Experimental results

Measurements on Ge (maximum, for Te, 1123 K) yield a solid solubility of 7e+18 per cm³.
By experiment, one obtains for Si (intrinsic Si, for Co, 1273 K) a solid solubility of 5.5e+14 per cm³.